[measured] KNbO3 (from first to second new high-pressure crystalline phase, 298 K): transition pressure = 6 GPa
[measured] P (R-3m, rhombohedral, to cubic P): transition pressure = 11 GPa
[measured] Cs (bcc, to fcc): transition pressure = 2.3 GPa
[measured] CaF2 (Fm-3m, fluorite (β), to orthorhombic α phase (D2h16), increasing pressure, 300 K): transition pressure = 8.5 GPa
[measured] CsNO3 (between modifications I and II, 480.3 K): transition pressure = 0.59 GPa
[measured] Zr (P6/mmm, ω, to bcc β, 300 K): transition pressure = 30 GPa
[measured] Zn0.888Be0.112Se (F-43m, zinc blende, to metallic rock salt, onset on loading): transition pressure = 20 GPa
[measured] Pb: transition pressure = 13 GPa
[measured] Bi (R-3m, hR2 (As type), to mC4, 298 K): transition pressure = 2.5 GPa
[measured] ZnS (semiconductor to metallic phase, 298 K): transition pressure = 15 GPa
[measured] Pb (P63/mmc, hcp (hP2, Mg type), to bcc (cI2, W type), 298 K): transition pressure = 110 GPa
[measured] DySb (Fm-3m, NaCl type, to CsCl type, 298 K): transition pressure = 22 GPa
[measured] Zr (P6/mmm, ω, to bcc): transition pressure = 30 GPa
[measured] Ca (fcc, to bcc, 298 K): transition pressure = 20 GPa
[measured] Bi (to Bi-III, 300 K): transition pressure = 2.7 GPa
[measured] ZnS (F-43m, zincblende, to rock-salt): transition pressure = 17 GPa
[measured] Mg2SiO4 (olivine, to spinel, 1300 K): transition pressure = 12 GPa
[measured] HgBr2 (III, to IV, 273 K): transition pressure = 3.9 GPa
[measured] HgBr2 (I, to II, 323 K): transition pressure = 0.17 GPa
[measured] YH3 (hexagonal, to intermediate phase, onset, 298 K): transition pressure = 9 GPa
[measured] Pr (oI16-Pr type, to oC4-U type, 298 K): transition pressure = 20 GPa
[measured] MnO (Fm-3m, B1, to metallic high-pressure phase of undetermined structure, under shock at about 1000 C): transition pressure = 90 GPa
[measured] Am (oF8-Pu type, to oP4-Am type, 298 K): transition pressure = 17 GPa
[measured] Yb2O3 (Ia-3, C-type, to B-type monoclinic, on compression): transition pressure = 14 GPa
[measured] Fe (α (bcc), to hexagonal ε): transition pressure = 12 GPa
[measured] Te (Te II, monoclinic sm(4), to orthorhombic so(4) Te III, 298 K): transition pressure = 6.6 GPa
[measured] NaNbO3 (Pbcm, antiferroelectric Pbcm, to paraelectric Pbnm): transition pressure = 8 GPa
[measured] SiO2 (Fe2N type, to CaCl2 type): transition pressure = 53 GPa
[measured] MgSiO3 (perovskite, to post-perovskite, Au pressure standard, 2500 K): transition pressure = 114 GPa
[measured] MnF2 (P42/mnm, rutile type, to CaF2 type): transition pressure = 4 GPa
[measured] MgSiO3 (ilmenite, to perovskite, 2123 K): transition pressure = 22 GPa
[measured] Rb (Fm-3m, cF4-Cu type (Rb-II), to oC52 (Rb-III), 298 K): transition pressure = 13 GPa